Laboratory data

[experimental] PbK2(SO4)2: unit cell = a = 5.54 Å, c = 20.69 Å